Measurements on Nd0.1Pr0.4Sr0.45Ca0.05CoO3 (rhombohedral perovskite) yield a Curie temperature of 227 K.